Table 4. Energy gap of some solids
Material	$E_g$ (eV)
CaI2	6.0
Tl4CdI6	2.8